Reported measurements

## Fe2SiO4 (α (olivine), 300 K)
Measured results
shear modulus: 51 GPa

## Se (gray)
Measured results
shear modulus: 6.46 GPa

## Mg (maximum over crystal directions, 298 K)
Measured results
shear modulus: 18.2 GPa

## Fe2SiO4 (600 K)
Measured results
shear modulus: 48 GPa

## SiO2 (quartz, AT-cut plate, thickness-shear mode)
Measured results
shear modulus: 29.47 GPa

## FeCO3 (siderite, isotropic polycrystal average)
Measured results
shear modulus: 51 GPa

## Ca3Al2(SiO4)3 (grossular garnet, 300 K)
Measured results
shear modulus: 106.9 GPa

## Rh (Fm-3m, (111) face, fcc, single-crystal shear modulus for slip in the {111} plane, not polycrystal average)
Measured results
shear modulus: 133 GPa

## Mg (isotropic aggregate, 293 K)
Measured results
shear modulus: 17.2 GPa

## CaSO4(H2O)2 (gypsum, Voigt-Reuss-Hill average, 298 K)
Measured results
shear modulus: 15.7 GPa

## Ba
Measured results
shear modulus: 5 GPa

## Pr
Measured results
shear modulus: 13.53 GPa

## CaCO3 (R-3c, calcite, Hill average from measured single-crystal stiffnesses, 298 K)
Measured results
shear modulus: 31.81 GPa

## Ge (polycrystal, 298 K)
Measured results
shear modulus: 55 GPa

## Al (fcc, maximum over crystal directions)
Measured results
shear modulus: 28.4 GPa

## KBr (geometric mean [C44(C11-C12)/2]^1/2 from single-crystal stiffnesses)
Measured results
shear modulus: 8.43 GPa